Values from experiment

In the laboratory, B18H22 (orthorhombic, 298 K) shows a density of 1.012 g/cm³.
According to lab measurements, SbCl3 (orthorhombic, 298 K) has a density of 3.06 g/cm³.
According to lab measurements, TaB2 (hexagonal) has a density of 12.6 g/cm³.
According to lab measurements, Cd3As2 (tetragonal) has a density of 6.25 g/cm³.
In the laboratory, CoSO4(H2O)6 (C2/c, moorhouseite) shows a density of 2.04 g/cm³.
According to lab measurements, ReF6 (cubic, solid, not liquid) has a density of 4.06 g/cm³.
According to lab measurements, Pd (fcc, 293 K) has a density of 12 g/cm³.
In the laboratory, GeV4S8 (orthorhombic, X-ray density, 4 K) shows a density of 3.953 g/cm³.
In the laboratory, FeWO4 (P2/c, ferberite) shows a density of 7.518 g/cm³.
According to lab measurements, Mg3Si2O5(OH)4 (antigorite, printed as specific gravity) has a density of 2.6 g/cm³.
According to lab measurements, BaCdGeS4 (orthorhombic, calculated from lattice parameters) has a density of 4.056 g/cm³.
According to lab measurements, B (made from diborane) has a density of 2.34 g/cm³.
According to lab measurements, TiO2 (tetragonal) has a density of 4.27 g/cm³.
According to lab measurements, Ag3Hg (luanheite, hexagonal) has a density of 12.5 g/cm³.
In the laboratory, Na2CO3(H2O)7 (Pbca) shows a density of 1.51 g/cm³.
According to lab measurements, B2S3 (amorphous, 298 K) has a density of 1.55 g/cm³.
In the laboratory, Cr3Ge (cubic, theoretical) shows a density of 7.68 g/cm³.
In the laboratory, (Fe0.17Mg0.72Ca0.11)3Al2Si3O12 (Ia-3d, garnet) shows a density of 3.67 g/cm³.
In the laboratory, PbO (red, tetragonal, high purity, occluded air removed in vacuo) shows a density of 9.27 g/cm³.
According to lab measurements, TiC (fcc) has a density of 4.93 g/cm³.
In the laboratory, Pu (monoclinic, 293 K) shows a density of 19.81 g/cm³.
According to lab measurements, NaBO2 (hexagonal, 293 K) has a density of 2.46 g/cm³.
According to lab measurements, GeO2 has a density of 4.2 g/cm³.
In the laboratory, Ca5(PO4)3F (fluorapatite, natural Durango crystal) shows a density of 3.2147 g/cm³.
According to lab measurements, BaFeSi4O10 (P4/ncc, gillespite) has a density of 3.402 g/cm³.
According to lab measurements, CaBr2(H2O)6 has a density of 2.19 g/cm³.
In the laboratory, Ag3AsS3 (proustite, specific gravity, rounded) shows a density of 5.6 g/cm³.
According to lab measurements, ZnO (hexagonal (6mm)) has a density of 5.676 g/cm³.
According to lab measurements, TlI (one of two forms listed, form not named) has a density of 7.1 g/cm³.
According to lab measurements, CsBiGeS4 (monoclinic, calculated from X-ray cell, 153 K) has a density of 4.482 g/cm³.
In the laboratory, Po (Pm-3m, α (simple cubic)) shows a density of 9.196 g/cm³.
According to lab measurements, InCl2 (orthorhombic) has a density of 3.64 g/cm³.